Experimental results

Q: What resistivity has been measured for CoGe (approximate value, undoped, 300 K)?
A: 220 μΩ cm.

Q: What resistivity has been measured for Pb (conductivity, 293 K)?
A: 20 μΩ cm.

Q: What resistivity has been measured for Cd (electrical conductivity, 273 K)?
A: 6.67 μΩ cm.

Q: What resistivity has been measured for V (298 K)?
A: 22.9 μΩ cm.

Q: What resistivity has been measured for Mg (electrical conductivity, 293 K)?
A: 4.35 μΩ cm.

Q: What resistivity has been measured for Au0.92Zn0.08 (ordered solid solution)?
A: 9.57 μΩ cm.

Task: give the experimental result for Pt0.779Rh0.221 (nominal 13 wt% Rh).
Answer: resistivity 19.6 μΩ cm

Q: What resistivity has been measured for Mg (hexagonal, in the basal plane, 273 K)?
A: 4.22 μΩ cm.